- Dy (P63/mmc, hcp, 298 K): heat capacity (measured) 27.9 J/(mol K)
- SnSe (polycrystal, 2.2e+15 carriers per cm³, n-type, 1% Sb-doped, sintered nanostructured, 300 K): heat capacity (measured) 52.8 J/(mol K)
- C (diamond, type IIb, 300 K): heat capacity (measured) 6.13 J/(mol K)
- CaBr2 (298 K): heat capacity (measured) 68 J/(mol K)